By experiment, one obtains for SnO2 (P42/mnm, cassiterite (rutile structure), 298 K) an elastic constant C66 of 207.4 GPa.
Measurements on Co2SiO4 (olivine, 298 K) yield an elastic constant C66 of 64.8 GPa.
By experiment, one obtains for ZrSiO4 (I41/amd, zircon, nonmetamict) an elastic constant C66 of 48.5 GPa.
By experiment, one obtains for SiO2 (α-quartz, isothermal, constant electric field, 298 K) an elastic constant C66 of 39.88 GPa.
Measurements on HIO3 (orthorhombic, 293 K) yield an elastic constant C66 of 17.4 GPa.
By experiment, one obtains for Fe2SiO4 (fayalite (olivine), 298 K) an elastic constant C66 of 57 GPa.
Measurements on NiZr2 (293 K) yield an elastic constant C66 of 9.66 GPa.
By experiment, one obtains for Co (hexagonal) an elastic constant C66 of 71 GPa.
Measurements on Mg2SiO4 (forsterite, 1700 K) yield an elastic constant C66 of 58.4 GPa.
By experiment, one obtains for Al2SiO5 (sillimanite) an elastic constant C66 of 89.3 GPa.
Measurements on SrMoO4 (tetragonal, 298 K) yield an elastic constant C66 of 42 GPa.
By experiment, one obtains for Ti (P63/mmc, hcp, 573 K) an elastic constant C66 of 25 GPa.